Reported measurements

- Ru23Rh6Mo19Zr10 (I-43m, α-Mn type, calorimetric): Debye temperature (measured) 336 K